{"formula": "Bi (298 K)", "source": "measured", "Debye temperature [K]": 116}
{"formula": "Mo0.8Re0.2 (β (bcc), calorimetric)", "source": "measured", "Debye temperature [K]": 420}
{"formula": "V (measured at about half the Debye temperature)", "source": "measured", "Debye temperature [K]": 380}
{"formula": "MnB2 (calorimetric)", "source": "measured", "Debye temperature [K]": 632}
{"formula": "Cu (fit at T near theta/2, calorimetric)", "source": "measured", "Debye temperature [K]": 310}
{"formula": "Y (Debye fit near T = 0.3 theta, calorimetric)", "source": "measured", "Debye temperature [K]": 230}
{"formula": "Ru (Debye fit near T = 0.3 theta, calorimetric)", "source": "measured", "Debye temperature [K]": 600}
{"formula": "Cu (Bloch-Grüneisen fit over lower temperatures, resistivity)", "source": "measured", "Debye temperature [K]": 333}
{"formula": "Yb (low-temperature limit)", "source": "measured", "Debye temperature [K]": 118}
{"formula": "GaN", "source": "measured", "Debye temperature [K]": 820}
{"formula": "ZnO (P63mc, wurtzite, elastic, 293 K)", "source": "measured", "Debye temperature [K]": 415.8}
{"formula": "V (calorimetric)", "source": "measured", "Debye temperature [K]": 400}
{"formula": "Nb (bcc, calorimetric, 298 K)", "source": "measured", "Debye temperature [K]": 260}
{"formula": "Hg (solid, average over temperature range, calorimetric)", "source": "measured", "Debye temperature [K]": 90}
{"formula": "Pt (from low-temperature T^3 heat capacity, calorimetric)", "source": "measured", "Debye temperature [K]": 221}
{"formula": "Dy (α, calorimetric)", "source": "measured", "Debye temperature [K]": 183}